Experimental results

Ag (for Zn, 970 to 1225 K) | experimental | diffusion prefactor D0 0.532 cm²/s
Fe0.9661C0.0339 (polycrystal, for Fe, 1273 to 1573 K) | experimental | diffusion prefactor D0 0.021 cm²/s
Ni (for Ag, 1123 to 1323 K) | experimental | diffusion prefactor D0 8.25 cm²/s
GaP (for Mg, 973 to 1323 K) | experimental | diffusion prefactor D0 5e-05 cm²/s
Ti (Im-3m, β, for Ti, 1173 to 1523 K) | experimental | diffusion prefactor D0 0.00036 cm²/s
Ni51.8Al48.2 (Pm-3m, B2, for Ni, 1050 to 1500 K) | experimental | diffusion prefactor D0 0.48 cm²/s
Si0.9Ge0.1 (unstrained, for Ge) | experimental | diffusion prefactor D0 400 cm²/s
Si (doubly negative vacancy term, at n = ni, for P) | experimental | diffusion prefactor D0 44.2 cm²/s
SiO2 (amorphous, film, phosphosilicate source, for P) | experimental | diffusion prefactor D0 0.19 cm²/s
Ti0.99Sn0.01 (β, for Sn, 1277 to 1523 K) | experimental | diffusion prefactor D0 8.4e-07 cm²/s
Li (for Cu, 362 to 420 K) | experimental | diffusion prefactor D0 0.3 cm²/s
V (dilute limit, for T) | experimental | diffusion prefactor D0 0.00056 cm²/s